Reported measurements

compound	Pockels coefficient (measured) [pm/V]
LiNbO3 (effective rc = r33-(n1/n3)^3 r13, clamped)	21
Sr0.75Ba0.25Nb2O6 (at 633 nm, tetragonal 4mm, r33, unclamped)	1340
CdS (at 1150 nm, r13, 298 K)	3.1
SiO2 (quartz, r41, unclamped, at 0.409-0.605 um)	0.2
CuCl (at 10600 nm, zincblende, r41, unclamped)	3.2
Gd2(MoO4)3 (r13, unclamped)	2.15
BaB2O4 (at 632.8 nm, β, r22, clamped)	2.1
GaAs (at 3390 nm, r41, clamped, at 63 MHz, semi-insulating)	1.5
K3Li2Nb5O15 (at 633 nm, tetragonal, r33, unclamped)	78
CsH2AsO4 (at 550 nm, r63, unclamped (DC voltage))	18.6
LiNbO3 (at 633 nm, r13, 298 K)	8.6
LiNbO3 (at 633 nm, unclamped)	31.5
KH2PO4 (at 633 nm)	11
LiNbO3 (point group 3m, r22, 298 K)	3.4
GaPO4 (at 632.8 nm, alpha-quartz type, r41, clamped, IEEE 176-1987 sign, right-handed crystal, 298 K)	-0.05
GaP (at 633 nm, r41, bulk)	0.97
Bi4(GeO4)3 (r41, unclamped, at 450-620 nm)	1.03
KNbO3 (orthorhombic mm2, r51)	105
NH4H2PO4 (r63, clamped)	5.4
GaAs (at 1060 nm)	1.2
ZnO (P63mc, at 632.8 nm, wurtzite, r13)	1.4
LiNbO3 (r51, unclamped)	32
GaAs (r41, unclamped (low frequency), 298 K)	1.6
KH2PO4 (at 546 nm, r63, unclamped)	-10.3